Experimental results

Experiment gives Zr76Fe24 (amorphous, relaxed (pre-annealed) amorphous alloy, for Zr) an activation energy of diffusion of 3.2 eV.
Experiment gives GaAs (Al-Ga interdiffusion, GaAs-rich limit, for Al) an activation energy of diffusion of 4.3 eV.
Experiments find that Fe (bcc, approximate, migration energy of untrapped deuterium, for D) has an activation energy of diffusion of 0.045 eV.
Experiment gives SiO2 (amorphous, film, diffusing as O2 molecules, for O2) an activation energy of diffusion of 1.17 eV.
Experiment gives ZnO (out-diffusion of excess Zn donors in air, at fixed Zn presaturation temperature, for Zn) an activation energy of diffusion of 1.7 eV.
Experiment gives Ti (Im-3m, β, below about 1200 C, for Co) an activation energy of diffusion of 1.34 eV.
Experiments find that ZrC (for C, 1623 to 2423 K) has an activation energy of diffusion of 4.9088 eV.
Experiment gives Fe (γ, for C) an activation energy of diffusion of 1.3616 eV.